| formula | density [g/cm³], lab-measured |
|---|---|
| CaFe4O7 (monoclinic) | 4.44 |
| BeO (P63mc, bromellite, wurtzite type) | 3.017 |